Laboratory data

According to lab measurements, BeS (298 K) has a standard entropy of 34 J/(mol K).

According to lab measurements, HgSO4 (298.15 K) has a standard entropy of 140.1 J/(mol K).

In the laboratory, Ga2Se3 (cubic) shows a standard entropy of 179 J/(mol K).

In the laboratory, Y (P63/mmc, hcp, 298 K) shows a standard entropy of 44.43 J/(mol K).

According to lab measurements, MgSO4 (orthorhombic, 298 K) has a standard entropy of 91.6 J/(mol K).

According to lab measurements, MgI2 (hexagonal, 298 K) has a standard entropy of 129.7 J/(mol K).

In the laboratory, NaOH (298 K) shows a standard entropy of 64.5 J/(mol K).

In the laboratory, CaAl2Si2O8 (298 K) shows a standard entropy of 202.5 J/(mol K).

In the laboratory, MoCl4 shows a standard entropy of 157.23 J/(mol K).

In the laboratory, Ca3N2 (298 K) shows a standard entropy of 105 J/(mol K).

According to lab measurements, SiO2 (α quartz, 298.15 K) has a standard entropy of 41.46 J/(mol K).

According to lab measurements, NaAlSiO4 (nepheline, 298 K) has a standard entropy of 124.2 J/(mol K).

In the laboratory, LiH (298 K) shows a standard entropy of 20.6 J/(mol K).

In the laboratory, In2O3 (cubic, 298 K) shows a standard entropy of 107.9 J/(mol K).

According to lab measurements, CoBr2(H2O)6 (monoclinic) has a standard entropy of 375 J/(mol K).

In the laboratory, CuFe2O4 (298 K) shows a standard entropy of 146.4 J/(mol K).

In the laboratory, Al2Se3 (hexagonal, 298 K) shows a standard entropy of 154.8 J/(mol K).

According to lab measurements, MnAs (hexagonal, 298 K) has a standard entropy of 77.1 J/(mol K).

In the laboratory, CsF (298 K) shows a standard entropy of 92.8 J/(mol K).

According to lab measurements, K (298 K) has a standard entropy of 65 J/(mol K).

In the laboratory, BaCl2 (Pnma, C23, 298 K) shows a standard entropy of 125 J/(mol K).

According to lab measurements, CdCl2 (R-3m, C19, 298 K) has a standard entropy of 115.3 J/(mol K).

According to lab measurements, MnS (green, 298 K) has a standard entropy of 80.37 J/(mol K).

In the laboratory, Na2CrO4 (298 K) shows a standard entropy of 185.9 J/(mol K).

In the laboratory, C (Fd-3m, diamond, 298 K) shows a standard entropy of 2.37 J/(mol K).

According to lab measurements, Sb2O3 (Pccn, valentinite, 298 K) has a standard entropy of 123 J/(mol K).

According to lab measurements, BeF2 (298 K) has a standard entropy of 53 J/(mol K).

According to lab measurements, CuN3 (298.15 K) has a standard entropy of 102 J/(mol K).

According to lab measurements, KN3 (tetragonal) has a standard entropy of 86 J/(mol K).

According to lab measurements, Zn (distorted hcp, 298 K) has a standard entropy of 41.6 J/(mol K).

In the laboratory, ZnI2 (CdI2 type) shows a standard entropy of 161 J/(mol K).

According to lab measurements, HgO (298 K) has a standard entropy of 70.3 J/(mol K).